Values from experiment

- Pu (β, body-centred monoclinic, 463 K): monoclinic angle β (measured) 92.13 °
- K3Sm(SO4)3 (powder, structure type 2, monoclinic): monoclinic angle β (measured) 111.28 °
- NH4Tb(SO4)2(H2O)4: monoclinic angle β (measured) 96.72 °
- CsSbCl6: monoclinic angle β (measured) 102.38 °
- RhSb2: monoclinic angle β (measured) 116.08 °
- Sc7Cl10: monoclinic angle β (measured) 91.98 °
- CaCuSiO4(H2O) (stringhamite): monoclinic angle β (measured) 102.96 °
- TaAs2 (NbAs2 type): monoclinic angle β (measured) 119.71 °
- NaAl3Si3O10(OH)2 (paragonite 1M): monoclinic angle β (measured) 99.6 °
- ZrO2 (monoclinic): monoclinic angle β (measured) 98.9 °
- Co2(PO4)Cl: monoclinic angle β (measured) 132.9 °
- Ni49.9Mn28.6Ga21.5 (polycrystal, 7M martensite, as-spun fibre, 263 K): monoclinic angle β (measured) 93.6 °
- Bi6Zn2Ta4O21 (β, low-temperature phase (L-BZT)): monoclinic angle β (measured) 100.38 °
- Na16(Si4O6(OH)5)2(Si8O15(OH)6)(OH)10(H2O)28 (revdite): monoclinic angle β (measured) 96.78 °
- ZnWO4 (sanmartinite): monoclinic angle β (measured) 90.15 °
- NH4POS(NH2)2: monoclinic angle β (measured) 101.3 °